Experimental results

By experiment, one obtains for AlP (77 K) a smallest direct gap of 3.62 eV.
By experiment, one obtains for AlAs (at zone centre, 298 K) a smallest direct gap of 3.02 eV.
Measurements on SnSe2 (P-3m1, CdI2 type (C6), direct transition, optical absorption) yield a smallest direct gap of 1.62 eV.
Measurements on AlP (F-43m, zincblende, excitonic gap, photoluminescence, 300 K) yield a smallest direct gap of 3.62 eV.
Measurements on AlAs (F-43m, zincblende, 300 K) yield a smallest direct gap of 3.02 eV.
By experiment, one obtains for ZnGeP2 (298 K) a smallest direct gap of 2.37 eV.
By experiment, one obtains for Al0.53In0.47P (film, disordered alloy, Γc-Γv, photoreflectance, 12 K) a smallest direct gap of 2.71 eV.
By experiment, one obtains for Mg2Ge (Fm-3m, fluorite, Γ15 to Γ1 transition, from optical spectra) a smallest direct gap of 1.6 eV.